Laboratory data

| composition | size of the conduction band offset [meV], experimental |
|---|---|
| In0.53Ga0.47As (with InP) | 230 |
| Zn0.76Cd0.24Se (strained quantum well, approximate, with ZnSe, ZnSe's edge is higher) | 180 |
| In0.53Ga0.47As (lattice matched, superlattice of heterojunctions, with InP, InP's edge is higher) | 250 |